Table 3. Band gap of some solids
Material	$E_g$ (eV)
niobium disulfide	0
Nb₃S₄	0